The band gap in K0.5Bi0.5TiO3 amounts to about 3.01 eV.

Ti0.25Zr0.75 has no band gap: it is a metal.